Experimental results

- Ni (dilute 106Pd impurity in Ni host, for Pd): hyperfine field (experimental) 185 kOe
- Fe2.25Mn0.75Si (A,C site, third of three resolved fields, for Fe, 77 K): hyperfine field (experimental) 90 kOe
- Fe4N (face-centre Fe site, for Fe): hyperfine field (experimental) 215 kOe
- Nd2Fe17N2.6 (weighted average over Fe sites, for Fe, 85 K): hyperfine field (experimental) 333.8 kOe
- Fe4N (face-centre Fe_B site, second of two magnetically inequivalent, for Fe, 298 K): hyperfine field (experimental) 219.2 kOe
- La0.8Sr0.2FeO3 (powder, Fe3+ sextet, 4% abundance, for Fe, 150 K): hyperfine field (experimental) 524 kOe
- La0.8Sr0.2FeO3 (powder, Fe3+ sextet, 40% abundance, for Fe, 150 K): hyperfine field (experimental) 535 kOe
- Rh2MnSn (Fm-3m, L2_1 Heusler, Sn site, for Sn, 77 K): hyperfine field (experimental) 31 kOe
- NiMn (P4/mmm, CuAu type, long-range order parameter 0.9, for Mn, 0 K): hyperfine field (experimental) 235 kOe
- GdCo2 (Fd-3m, cubic Laves, for Co, 1.4 K): hyperfine field (experimental) 61.3 kOe
- FeNi (tetrataenite, phase in Chinga meteorite, for Fe, 295 K): hyperfine field (experimental) 302.8 kOe
- Co (for Co): hyperfine field (experimental) 211 kOe
- FeCl2(H2O)2 (field along local x axis, for Fe): hyperfine field (experimental) 260 kOe
- GdN (for Gd, 2.2 K): hyperfine field (experimental) 370 kOe
- ErRh1.1Sn3.6 (ferromagnetic state, well below Curie temperature, for Er): hyperfine field (experimental) 7030 kOe
- La2CuO4 (57Fe from dilute 57Co dopant, oxygen-deficient La2CuO4-y, field in basal plane, for Fe, 78 K): hyperfine field (experimental) 460 kOe
- Fe5C2 (χ (Hägg carbide), intermediate-field Fe site, for Fe, 298 K): hyperfine field (experimental) 184 kOe